Q: What melting point has been measured for Cs2HgSn3Se8 (orthorhombic)?
A: 595 °C.

Q: What melting point has been measured for EuGe2?
A: 1350 °C.

Q: What melting point has been measured for As2O3?
A: 315 °C.

Q: What melting point has been measured for CrB (δ, orthorhombic)?
A: 2100 °C.

Task: give the experimental result for BaI2 (Pnma, C23).
Answer: melting point 711 °C

Task: give the experimental result for Sc2O3.
Answer: melting point 2480 °C

Task: give the experimental result for ZrCl4 (sublimes at 331 C, below melting point).
Answer: melting point 437 °C

Q: What melting point has been measured for Li2SiO3?
A: 1170 °C.